Measured properties

composition	unit cell (measured)
BaSO4 (barite)	a = 8.85 Å, b = 5.43 Å, c = 7.13 Å
Rh2MgO4 (Fd-3m, spinel)	a = 8.527 Å
Zn3AsI3 (cubic)	a = 6.006 Å
TiFeSi2 (orthorhombic)	b = 9.53 Å, c = 8.56 Å
LiC12 (P6/mmm, second-stage graphite intercalation compound)	a = 4.288 Å, c = 7.065 Å
Tc (P63/mmc, hcp, 298 K)	a = 2.75 Å, c = 4.4 Å
GaSb (diamond-like)	a = 6.095 Å
CsSnCl3 (monoclinic)	a = 16.1 Å, b = 7.425 Å, c = 5.748 Å
CaYb2S4 (Yb3S4 type)	a = 12.82 Å, b = 12.95 Å, c = 3.83 Å
Sb (301 K)	a = 4.308 Å, c = 11.274 Å
Nb2C (hexagonal, ζ-Fe2N type)	a = 5.408 Å, c = 4.965 Å
Mg3Pr	a = 7.42 Å
Ba4NaSb3O12 (cubic)	a = 8.221 Å
Al5Fe2 (monoclinic)	a = 9.91 Å, b = 10.811 Å, c = 8.824 Å
Pb2CoTeO6 (polycrystal, rhombohedral, hexagonal axes, 295 K)	a = 5.678 Å, c = 13.855 Å
ZrSiO4 (I41/amd, zircon, natural lunar, pink)	c = 6.006 Å
YB2 (P6/mmm, AlB2 type)	a = 3.3 Å
GaN (P63mc, film, 1e+17 carriers per cm³, wurtzite, n-type, strained homoepitaxial layer, along c, 298 K)	c = 5.184 Å
Li2Te2O5 (α)	a = 10.355 Å, b = 4.702 Å, c = 10.86 Å
Na2Mn(SO4)2(H2O)2 (powder)	a = 5.815 Å, b = 12.981 Å, c = 5.487 Å
Pb14Ag5Sb21S48 (fizélyite)	a = 13.21 Å, b = 19.27 Å, c = 8.68 Å
BaMnSnS4 (orthorhombic)	c = 12.981 Å
CaBePO4(OH) (hydroxylherderite, P21/a setting)	a = 9.789 Å, b = 7.661 Å, c = 4.804 Å
LiFeO2 (Fm-3m, NaCl type, cations randomly distributed)	a = 4.14 Å
Rb2ZnGe3S8 (triclinic)	a = 7.179 Å, b = 7.479 Å, c = 14.431 Å
CeOs4As12 (Im-3, filled skutterudite)	a = 8.53 Å
F2 (powder, α, monoclinic, stable below 45.55 K)	a = 5.5 Å, b = 3.28 Å, c = 10.01 Å
Na3C60 (fcc)	a = 14.19 Å
Tl2S5	a = 6.66 Å, b = 16.7 Å, c = 6.538 Å
Fe3O4 (magnetite)	a = 8.39 Å
PrBa2(Cu0.9Fe0.1)3O6.9 (tetragonal)	a = 3.927 Å, c = 11.69 Å
La2CuO4 (polycrystal, orthorhombic)	a = 5.356 Å, b = 5.402 Å, c = 13.153 Å